Values from experiment

Task: give the experimental result for Th2Al.
Answer: density 9.6 g/cm³